Laboratory data

| compound | bond length [Å], experimental |
|---|---|
| CoAs2 (P21/c, arsenopyrite type, anion-anion bond, for As-As, 298 K) | 2.45 |
| Pb3(PO4)2 (C2/c, low-temperature monoclinic, shortest Pb(1)-O, two bonds, for Pb-O) | 2.6 |
| NH4LiSO4 (phase II, Li-O(2), uncorrected for thermal motion, for Li-O, 298 K) | 1.889 |
| K2CrO4 (Pnma, orthorhombic, for Cr-O) | 1.646 |
| NbN (Fm-3m, δ, NaCl type, for Nb-N) | 2.2 |
| SnO (P4/nmm, α, for Sn-O) | 2.21 |
| LiAlSiO4 (β-eucryptite, average apparent distance, for Al-O, 298 K) | 1.733 |
| Ge0.28Si0.72 (amorphous, hydrogenated alloy (a-Ge-Si:H), for Ge-Si) | 2.37 |